Experimental results

[lab-measured] Al0.3Ga0.7Sb (film, 8.7e+17 carriers per cm³, n-type, Te-doped, in the dark, Hall, 300 K): electron mobility = 197 cm²/(V s)
[lab-measured] InAs (drift, 300 K): electron mobility = 33000 cm²/(V s)
[lab-measured] Zn0.3Cd0.7S (film, n-type, evaporated film on mica, 2 ohm cm): electron mobility = 20 cm²/(V s)
[lab-measured] ZnO (film, heavily Ga,In-codoped (3 wt% Ga2O3, 0.25 wt% In2O3 source), 100.6 nm thick, on glass, Hall, 298 K): electron mobility = 24.6 cm²/(V s)